formula, source, unit cell
"(CeO2)0.90(Sm2O3)0.10 (Fm-3m, fluorite)", experimental, a = 5.41 Å
"LaNi0.5Ir0.5O3 (perovskite, pseudocubic subcell, cube root of volume per formula unit)", experimental, a = 3.95 Å
Ba3BP3O12 (orthorhombic), experimental, c = 22.16 Å
"Fe65Al30Ga5 (Pm-3m, B2, 300 K)", experimental, a = 2.9 Å
"Mg3ClB7O13 (boracite, orthorhombic, form stable below 265 C)", experimental, "a = 8.54 Å, b = 8.54 Å, c = 12.07 Å"
"SmAu1.25Ga2.75 (I4/mmm, BaAl4 type)", experimental, "a = 4.25 Å, c = 10.82 Å"
"Bi0.5Sb1.5Te3 (R-3m, powder, rhombohedral, ball-milled at 300 rpm)", experimental, "a = 4.29 Å, c = 30.47 Å"
"PbO (P4/nmm, tetragonal)", experimental, "a = 3.97 Å, c = 5.02 Å"
MgSiO3 (enstatite (orthorhombic)), experimental, "a = 18.2 Å, b = 8.81 Å, c = 5.2 Å"
"PbTiO3 (ceramic, tetragonal perovskite, sintered at 750 C, 298 K)", experimental, a = 3.9 Å
Cu2V2O7 (α (blossite)), experimental, "a = 20.68 Å, b = 8.39 Å, c = 6.45 Å"
"Ce0.5Y0.5PdAl (P-62m, ZrNiAl type, phase 1 of two coexisting isostructural phases, nominal composition, low-temperature setup, 298 K)", experimental, "a = 7.21 Å, c = 4.07 Å"
PbO2 (α), experimental, "a = 4.99 Å, b = 5.96 Å, c = 5.46 Å"
SnSe2, experimental, "a = 3.81 Å, c = 6.14 Å"
AgCd2GaS4 (orthorhombic), experimental, b = 6.9 Å
"In2O3 (Ia-3, D5_3 (bixbyite type))", experimental, a = 10.14 Å